{"formula": "MnS (2p3/2, for Mn)", "source": "measured", "core-level binding energy [eV]": 640.5}
{"formula": "(ZrO2)92(Y2O3)7.8(Tb4O7)0.2 (Fm-3m, cubic (c-ZrO2), 3d3/2, before annealing, for Tb)", "source": "measured", "core-level binding energy [eV]": 1277.1}
{"formula": "Os (4s, for Os)", "source": "measured", "core-level binding energy [eV]": 658.2}
{"formula": "VO2 (film, O 1s, V-O lattice component, film on Al2O3(0001), for O)", "source": "measured", "core-level binding energy [eV]": 529.81}
{"formula": "NiS (2p, for S)", "source": "measured", "core-level binding energy [eV]": 162.8}
{"formula": "TiS (Ti 2p3/2, for Ti)", "source": "measured", "core-level binding energy [eV]": 454.4}
{"formula": "Mn (3p3/2, for Mn)", "source": "measured", "core-level binding energy [eV]": 47.2}
{"formula": "Bi (5p1/2, for Bi)", "source": "measured", "core-level binding energy [eV]": 119}